Task: give the experimental result for CoSO4 (α).
Answer: magnetic order antiferromagnetic

Q: What magnetic order has been measured for Mn2F5?
A: antiferromagnetic.

Task: give the experimental result for EuVO3 (perovskite, canted).
Answer: magnetic order antiferromagnetic

Q: What magnetic order has been measured for Rb2Fe0.92In0.08Cl5(H2O)?
A: antiferromagnetic.

Q: What magnetic order has been measured for Mn3Si (at low temperatures)?
A: antiferromagnetic.

Task: give the experimental result for LaFe11.6Si1.4H1.6.
Answer: magnetic order ferromagnetic

Q: What magnetic order has been measured for UBi2?
A: antiferromagnetic.

Q: What magnetic order has been measured for CeRhGe3 (I4mm, BaNiSn3 type)?
A: antiferromagnetic.

Q: What magnetic order has been measured for BaNi2V2O8 (R-3)?
A: antiferromagnetic.

Q: What magnetic order has been measured for HoBa2Cu3O6.8 (powder, Ho ordering, nuclear induced)?
A: antiferromagnetic.

Q: What magnetic order has been measured for Fe3C (crystalline)?
A: ferromagnetic.

Task: give the experimental result for Bi0.65Pb0.35Fe0.4Cr0.25Ti0.35O3 (R3, ceramic, B-site ordered double perovskite, rhombohedral R3).
Answer: magnetic order ferrimagnetic

Q: What magnetic order has been measured for U2Co11?
A: ferromagnetic.

Q: What magnetic order has been measured for SrRuO3 (itinerant)?
A: ferromagnetic.

Task: give the experimental result for NaTbMnWO6 (P21).
Answer: magnetic order antiferromagnetic

Task: give the experimental result for CoCl2 (hexagonal layer magnetic ion lattice).
Answer: magnetic order antiferromagnetic